It takes 4.54 eV to lift an electron across the band gap of RbNdTa2O7.

Calcium metatantalate (CaTa2O6) is a wide-gap material. Its band gap is 4.0 eV.